{"formula": "YBa2Cu2.85Fe0.15O7 (ceramic, sintered bar, approximate value, oxygen content about 7, 298 K)", "source": "measured", "resistivity [μΩ cm]": 800}
{"formula": "Zn (77 K)", "source": "measured", "resistivity [μΩ cm]": 1.1}
{"formula": "MoSi2 (bulk)", "source": "measured", "resistivity [μΩ cm]": 22}
{"formula": "Cu (printed as electrical conductivity, 273 K)", "source": "measured", "resistivity [μΩ cm]": 1.6}
{"formula": "Ni0.674Cr0.326 (annealed 400 C 1 h, nominal composition converted from wt%)", "source": "measured", "resistivity [μΩ cm]": 114}
{"formula": "Na (ideally pure, 295 K)", "source": "measured", "resistivity [μΩ cm]": 4.8}
{"formula": "Al (polycrystal, conductivity, annealed, 99.991% pure, 293 K)", "source": "measured", "resistivity [μΩ cm]": 2.6}
{"formula": "Po (electrical conductivity, 298 K)", "source": "measured", "resistivity [μΩ cm]": 50}
{"formula": "Al65Cu19Ru16 (icosahedral quasicrystal, 300 K)", "source": "measured", "resistivity [μΩ cm]": 15500}
{"formula": "HfC (Fm-3m, NaCl type, sample may be porous (about 80% dense), 300 K)", "source": "measured", "resistivity [μΩ cm]": 60}
{"formula": "TiSi2 (bulk cast sputtering target)", "source": "measured", "resistivity [μΩ cm]": 17}
{"formula": "Mg (ideal part, residual resistivity excluded; mean over directions, 273 K)", "source": "measured", "resistivity [μΩ cm]": 3.9}
{"formula": "Cu0.890Al0.110 (5 wt% Al, 400 K)", "source": "measured", "resistivity [μΩ cm]": 11}
{"formula": "As (polycrystal, rhombohedral)", "source": "measured", "resistivity [μΩ cm]": 33}
{"formula": "Yb (α, 298 K)", "source": "measured", "resistivity [μΩ cm]": 25}
{"formula": "Co (873 K)", "source": "measured", "resistivity [μΩ cm]": 40}